- CoBr2 (metamagnetic): magnetic order (experimental) antiferromagnetic
- BaCdVO(PO4)2 (columnar antiferromagnetic): magnetic order (experimental) antiferromagnetic
- GdMnO3 (with weak parasitic ferromagnetism): magnetic order (experimental) antiferromagnetic
- Ni0.5Pd0.5F2 (P42/mnm, rutile): magnetic order (experimental) antiferromagnetic
- Tb2PdSi3 (zero field): magnetic order (experimental) antiferromagnetic
- RbFeF4 (powder, α, 4.2 K): magnetic order (experimental) antiferromagnetic
- CoVSb (F-43m, C1_b half-Heusler): magnetic order (experimental) ferromagnetic
- Sr2NiWO6 (B-site ordered perovskite): magnetic order (experimental) antiferromagnetic